Cu4NiSi2S7 (monoclinic) by measurement -> unit cell a = 11.551 Å, b = 5.313 Å, c = 8.165 Å
Al2(WO4)3 (powder, orthorhombic Sc2(WO4)3 type, 1173 K) by measurement -> unit cell a = 9.113 Å, b = 12.645 Å, c = 9.051 Å
PbO (massicot, orthorhombic) by measurement -> unit cell a = 5.489 Å, b = 4.755 Å, c = 5.891 Å
Pr3Co3Ga (W3CoB3 type) by measurement -> unit cell a = 4.221 Å, b = 10.27 Å, c = 13.34 Å
ZnGa2O4 (spinel, 298 K) by measurement -> unit cell a = 8.334 Å
Na2B4O5(OH)4(H2O)8 (borax) by measurement -> unit cell a = 11.84 Å, b = 10.63 Å
Bi4Ti3O12 by measurement -> unit cell a = 5.41 Å, b = 5.45 Å, c = 32.83 Å
NbSn2 (CuMg2 type, orthorhombic) by measurement -> unit cell a = 5.648 Å
Rh3Sn2S2 (trigonal) by measurement -> unit cell a = 5.627 Å, c = 13.307 Å
Mn0.728N0.272 (ζ, h.c.p. Mn sublattice, 27.2 at.% N, random interstitial N) by measurement -> unit cell a = 2.779 Å, c = 4.529 Å
InPrSe3 (hexagonal) by measurement -> unit cell a = 6.84 Å, c = 3.94 Å
PuBr3 (PuBr3 type) by measurement -> unit cell a = 12.65 Å, b = 4.1 Å, c = 9.15 Å
LaB4 (tetragonal) by measurement -> unit cell a = 7.323 Å, c = 4.181 Å
Li0.5Mn0.5Ga2O4 (spinel-type, cubic) by measurement -> unit cell a = 8.273 Å
ZrB2 (hexagonal) by measurement -> unit cell a = 3.169 Å, c = 3.53 Å
BaTi0.92Ce0.08O3 (powder, cubic) by measurement -> unit cell a = 4.042 Å
CrO1.9F0.1 (P42/mnm, rutile) by measurement -> unit cell a = 4.436 Å, c = 2.921 Å
Cu2ZnSn(S0.31Se0.69)4 (film) by measurement -> unit cell a = 5.613 Å, c = 11.147 Å
Ta4Co2N (Fd-3m, eta (filled Ti2Ni type)) by measurement -> unit cell a = 11.53 Å
AlPO4(H2O)2 (variscite, orthorhombic, axis setting with b shortest) by measurement -> unit cell c = 9.63 Å
CuPtF6 (monoclinic) by measurement -> unit cell a = 8.61 Å, b = 4.91 Å, c = 13.79 Å
Cr7C3 by measurement -> unit cell a = 4.52 Å, b = 6.99 Å, c = 12.1 Å
Np2O2S (hexagonal) by measurement -> unit cell a = 3.95 Å, c = 6.8 Å
MnAu (orthorhombic) by measurement -> unit cell a = 3.146 Å, b = 3.182 Å, c = 3.291 Å
LiNdS2 (Fm-3m, NaCl type, disordered cations) by measurement -> unit cell a = 5.628 Å
Fe0.98Ge0.02 (α solid solution, heat treated at 1000 C) by measurement -> unit cell a = 2.867 Å
La0.80Sr0.20FeO3 (powder) by measurement -> unit cell a = 5.531 Å, b = 7.832 Å, c = 5.539 Å
K3Sb (P63/mmc, DO18) by measurement -> unit cell a = 6.04 Å, c = 10.71 Å
YNi9In2 (YNi9In2 type) by measurement -> unit cell a = 8.222 Å, c = 4.827 Å
CaCr0.5Nb0.5O3 (monoclinic perovskite) by measurement -> unit cell a = 3.85 Å, b = 3.85 Å, c = 3.85 Å
FeSe (monolayer, epitaxially strained on Nb:BaTiO3/KTaO3 or SrTiO3/KTaO3) by measurement -> unit cell a = 3.989 Å
CaIn2S4 (Fd-3m, spinel) by measurement -> unit cell a = 10.774 Å